Measured properties

Experiments find that Na2Si4O9 (Pa-3, ertixiite) has a density of 2.35 g/cm³.

Experiment gives SbSeBr (Pnma, 298 K) a density of 5.57 g/cm³.

Experiment gives Ca3Al2O6 (298 K) a density of 3.029 g/cm³.

Experiments find that Fe0.966Si0.034 has a density of 7.75 g/cm³.

Experiments find that Se (at STP) has a density of 4.79 g/cm³.

Experiment gives Co3C (Pnma, Fe3C type) a density of 8.07 g/cm³.

Experiments find that MgF2 (theoretical density) has a density of 3.148 g/cm³.

Experiment gives SiO2 (amorphous, film) a density of 2.25 g/cm³.